formula & method & Schottky barrier for electrons [eV] \\
\hline
GaAs (n-type, HCl:H2O cleaned, contact annealed at 350 C, with Ag) & experiment & 0.82 \\
ZnO ((0001) face, Zn-polar, ideality factor 1.0, with Au) & experiment & 0.84 \\